formula & method & ordered moment [μB] \\
\hline
TbCo4B (1a site, for Tb, 2 K) & experiment & 8 \\
MnBi (P63/mmc, low-temperature phase, NiAs type, for Mn, 298 K) & experiment & 3.5 \\
Bi3Mn4O12(NO3) (powder, field-induced antiferromagnetic order at 10 T; no long-range order in zero field, for Mn, 3 K) & experiment & 1.8 \\
PdMnSb (F-43m, half-Heusler, spin moment only, for Mn) & experiment & 3.95 \\
YCoFe3B (6i site, for Fe, 300 K) & experiment & 1.3 \\
YbBiPt (F-43m, half-Heusler, averaged ordered moment, below 0.4 K, for Yb) & experiment & 0.8 \\
Fe3Al (Fm-3m, D03, A site, for Fe, 298 K) & experiment & 1.46 \\
CsCrCl3 (for Cr) & experiment & 3.2 \\
NdCo2.5Fe1.5B (6i site, for Co, 2 K) & experiment & 0.8 \\
PrRu2Si2 (for Pr, 0 K) & experiment & 2.76 \\
CeP (Fm-3m, NaCl type, intervening nine layers in phase I, for Ce, along [001]) & experiment & 0.7 \\
YBa2Cu3O6 (tetragonal, Cu2 plane site, low temperature, constant for oxygen content 6 to 6.2, for Cu) & experiment & 0.64 \\
UAs2 (P4/nmm, Cu2Sb type, for U) & experiment & 1.61 \\
Nd (dhcp, hexagonal sites, amplitude of modulated moment, for Nd) & experiment & 2.3 \\
CrVO4 (Cmcm, for Cr, 4.2 K) & experiment & 2.1 \\
NaCrSe2 (for Cr) & experiment & 2.3 \\